Reported measurements

## TiO2 (approximate absorption onset, polymorphs not distinguished)
Experimental results
optical gap: 3.0 eV

## Cd2GeO4 (amorphous)
Experimental results
optical gap: 3.4 eV

## In0.15Ga0.85N (film, p-type, Mg-doped, optical absorption)
Experimental results
optical gap: 3.0 eV

## CdS (film, absorption onset of chemical bath deposited layer)
Experimental results
optical gap: 2.4 eV

## Fe6Ti4O17
Experimental results
optical gap: 2.35 eV

## Zn0.78Co0.22O (film, wurtzite, direct, film on glass deposited at 450 °C, optical transmittance fit)
Experimental results
optical gap: 3.01 eV

## SiTe (amorphous, mobility edge to mobility edge transition, pump-probe reflectivity)
Experimental results
optical gap: 1.24 eV

## Bi2O3 (powder, direct-transition Tauc plot, diffuse reflectance Tauc plot)
Experimental results
optical gap: 2.85 eV

## Ca0.333Na0.667V2O4 (polycrystal, calcium ferrite type, insulating state below metal-insulator transition, absorption edge, optical conductivity, 8 K)
Experimental results
optical gap: 0.08 eV

## C (amorphous, film, amorphous carbon, undoped, thermal CVD film on glass, UV-Vis-NIR transmittance, 298 K)
Experimental results
optical gap: 0.51 eV

## TiO2 (film, anatase, sputtered, annealed at 700-800 C, optical absorption edge)
Experimental results
optical gap: 3.65 eV

## SnS (film, electrodeposited)
Experimental results
optical gap: 1.1 eV